Laboratory data

Researchers measured KAlSi3O8 (adularia, 298 K) and found that its standard entropy is 230 J/(mol K).
When CuTlS (298 K) is measured, the standard entropy is 132.4 J/(mol K).
When SrHPO4 (298 K) is measured, the standard entropy is 121 J/(mol K).
Researchers measured ZnS (298 K) and found that its standard entropy is 57.74 J/(mol K).
When BaUO4 (Pbcm, orthorhombic, 298.15 K) is measured, the standard entropy is 177.8 J/(mol K).
When Fe3C (cohenite, 298 K) is measured, the standard entropy is 104.4 J/(mol K).
When Ni3S2 (heazlewoodite, 298.15 K) is measured, the standard entropy is 133.2 J/(mol K).
Researchers measured Na2WO4 and found that its standard entropy is 160.25 J/(mol K).
Researchers measured MnSe (α, third law, heat capacity extrapolated below 54 K, 298.15 K) and found that its standard entropy is 90.8 J/(mol K).
When TiO (α, 298 K) is measured, the standard entropy is 34.74 J/(mol K).
When SrCO3 (298.15 K) is measured, the standard entropy is 97.1 J/(mol K).
When Ca3Al2(OH)12 (hydrogarnet, 298 K) is measured, the standard entropy is 422 J/(mol K).